B4C by measurement -> Knoop hardness 3000 kgf/mm²
CaF2 (polycrystal) by measurement -> Knoop hardness 200 kgf/mm²
B13P2 (100 g load) by measurement -> Knoop hardness 3800 kgf/mm²
MnO (Fm-3m, (001) face, rocksalt, along [100]) by measurement -> Knoop hardness 252 kgf/mm²
VC ((001) face, along [100], 77 K) by measurement -> Knoop hardness 2040 kgf/mm²
C (Fd-3m, diamond) by measurement -> Knoop hardness 7580 kgf/mm²
WC by measurement -> Knoop hardness 1900 kgf/mm²
NaCl (200 g load, along [100]) by measurement -> Knoop hardness 18 kgf/mm²
TiO2 by measurement -> Knoop hardness 925 kgf/mm²
ZrC ((001) face, along [100], 298 K) by measurement -> Knoop hardness 1980 kgf/mm²
As2S3 (amorphous, glass, 100 g load) by measurement -> Knoop hardness 109 kgf/mm²
B4C (ceramic, molded abrasive material) by measurement -> Knoop hardness 2250 kgf/mm²
SiO2 (amorphous, 100 g load, 298 K) by measurement -> Knoop hardness 500 kgf/mm²
NaCl by measurement -> Knoop hardness 18 kgf/mm²
AlP (300 K) by measurement -> Knoop hardness 500 kgf/mm²
Al2O3 (polycrystal, 100 g load) by measurement -> Knoop hardness 2100 kgf/mm²
GeS3 (amorphous) by measurement -> Knoop hardness 130 kgf/mm²
ThO2 (ceramic, 298 K) by measurement -> Knoop hardness 800 kgf/mm²
Ge (Fd-3m) by measurement -> Knoop hardness 850 kgf/mm²
SiO2 (P3221, α-quartz, in the basal plane) by measurement -> Knoop hardness 1000 kgf/mm²
VB2 by measurement -> Knoop hardness 2150 kgf/mm²
Al2O3 (R-3c, corundum, melt grown, indenter axis perpendicular to c, after thermal treatment, in the basal plane) by measurement -> Knoop hardness 2720 kgf/mm²
SiO2 by measurement -> Knoop hardness 820 kgf/mm²
Si3N4 (ceramic, hot-pressed, 1 kg load) by measurement -> Knoop hardness 1460 kgf/mm²
Al2O3 (R-3c, corundum, average over a range of values) by measurement -> Knoop hardness 2000 kgf/mm²
PbF2 (cubic) by measurement -> Knoop hardness 200 kgf/mm²
CsBr by measurement -> Knoop hardness 20 kgf/mm²
MoB2 (P6/mmm, AlB2 type, 100 g load) by measurement -> Knoop hardness 1200 kgf/mm²
C (Fd-3m, (111) face, diamond, 500 g load, along [110]) by measurement -> Knoop hardness 9000 kgf/mm²
B4C (ceramic, density 2.41 g/cm3) by measurement -> Knoop hardness 2800 kgf/mm²
ZnO (hexagonal, 300 K) by measurement -> Knoop hardness 500 kgf/mm²
Cu (polycrystal, 100 g load, vacuum-annealed) by measurement -> Knoop hardness 27 kgf/mm²